How wide is the band gap in CdIn2Se2S2? It's 1.95 eV. Na2ZnSnS4's band gap is 3.1 eV.